Mg0.9898In0.0102 (hexagonal, 78 K) was studied experimentally, and its density equals 1.8272 g/cm³.